{"formula": "RbAl(SeO4)2(H2O)12", "source": "experimental", "density [g/cm³]": 2.113}
{"formula": "U (β, tetragonal)", "source": "experimental", "density [g/cm³]": 18.11}
{"formula": "Fe40Ni40B20 (amorphous)", "source": "experimental", "density [g/cm³]": 7.48}
{"formula": "Zn", "source": "experimental", "density [g/cm³]": 7.08}